Experiments find that Cu (ideal, residual resistivity subtracted, 273 K) has a resistivity of 1.5 μΩ cm. Experiments find that Mo0.969Nb0.031 (3 wt% Nb, 1773 K) has a resistivity of 55 μΩ cm. Experiments find that TiN (film, sputtered with ion bombardment at 500 C, 298 K) has a resistivity of 26 μΩ cm. Experiment gives ScB2 (approximate, from a figure, separate measurement, 1073 K) a resistivity of 180 μΩ cm. Experiment gives Tm (at normal temperature, along c) a resistivity of 46 μΩ cm. Experiments find that Pt (195 K) has a resistivity of 6.7 μΩ cm. Experiments find that Ni0.635Fe0.298V0.067 (composition converted from weight percent, balance Fe) has a resistivity of 90 μΩ cm. Experiment gives Sb (298 K) a resistivity of 42 μΩ cm. Experiment gives Pt (673 K) a resistivity of 25 μΩ cm. Experiment gives Bi (approximate value, technical metal, 293 K) a resistivity of 120 μΩ cm. Experiment gives W (technically pure, 293 K) a resistivity of 5.5 μΩ cm. Experiments find that U (alpha, along [100], 273 K) has a resistivity of 39 μΩ cm. Experiments find that K (residual resistivity subtracted, 100 K) has a resistivity of 1.8 μΩ cm. Experiment gives W (500 K) a resistivity of 11 μΩ cm. Experiments find that Ag0.4Pd0.6 (maximum of the alloy series, at about 40 wt% Ag) has a resistivity of 42 μΩ cm. Experiments find that Ni (298 K) has a resistivity of 6.7 μΩ cm. Experiments find that Sb (gray metallic, rhombohedral, 273 K) has a resistivity of 39 μΩ cm. Experiment gives Na0.283Pb0.717 (β, 473 K) a resistivity of 94 μΩ cm. Experiment gives Cu (film, electrodeposited, hydrogen annealed, no graphene) a resistivity of 2 μΩ cm. Experiments find that NbSi2 (bulk cast sputtering target) has a resistivity of 50 μΩ cm. Experiment gives Al (approximate value, 298 K) a resistivity of 2.7 μΩ cm. Experiments find that Cu0.7Zn0.3 (30% Zn, 300 K) has a resistivity of 7.2 μΩ cm. Experiments find that K (298 K) has a resistivity of 7.4 μΩ cm. Experiments find that Sb (rhombohedral, 298 K) has a resistivity of 42 μΩ cm.